Experimental results

compound & method & elastic constant C12 [GPa] \\
\hline
GaAs (heavily doped p-type, adiabatic, 300 K) & experiment & 53.6 \\
FeCr2O4 (Fd-3m, chromite, spinel, 298 K) & experiment & 144 \\
KAl0.6Cr0.4(SO4)2(H2O)12 (298 K) & experiment & 10.1 \\
Bi12GeO20 (point group 23) & experiment & 30.5 \\